composition & method & diffusion prefactor D0 [cm²/s] \\
\hline
Ti (Im-3m, β, for Ti, 1673 to 1923 K) & experiment & 0.03 \\
NiO (for Ni, 1467 to 1673 K) & experiment & 0.00048 \\
Si (for As) & experiment & 12 \\
SiO2 (amorphous, type 1 silica, for Na, 523 to 843 K) & experiment & 0.398 \\
Te (polycrystal, for Se, 593 to 713 K) & experiment & 0.026 \\
Si (interstitialcy mechanism, for O) & experiment & 0.21 \\
Al (for Fe, 723 to 924 K) & experiment & 7700 \\
Cu0.795Zn0.205 (α-brass, for Zn, 1043 to 1193 K) & experiment & 0.093 \\
Ta (Im-3m, bcc, dilute concentration, for D) & experiment & 0.00046 \\
Pu (polycrystal, ε, for Pu, 765 to 886 K) & experiment & 0.0045 \\
InSb (concentration dependence not taken into account, Q 1.10 eV, for Cd) & experiment & 1e-05 \\
Si (interstitial Cr, for Cr, 1173 to 1523 K) & experiment & 0.01 \\